Experimental results

Cs2AgBiBr6 (cubic double perovskite, indirect) | experimental | band gap 1.9 eV
InP (zincblende, direct, 300 K) | experimental | band gap 1.3 eV
SiO2 (amorphous, film, approximate, gate oxide) | experimental | band gap 9.0 eV
CsGaGeS4 (orthorhombic) | experimental | band gap 3.2 eV
In2Se3 (lightly doped, 300 K) | experimental | band gap 1.3 eV
RhAsSb (ceramic, approximate thermal gap, sintered sample, resistivity vs temperature, 300 to 500 K) | experimental | band gap 0.4 eV
Al2O3 (film, approximate, surface gap of 3.6 monolayer ultrathin film on Re(0001), scanning tunneling spectroscopy) | experimental | band gap 6.0 eV
TiO2 (P42/mnm, rutile, thermal gap from intrinsic conductivity, high-temperature electrical conductivity, 623 to 1123 K) | experimental | band gap 3.0 eV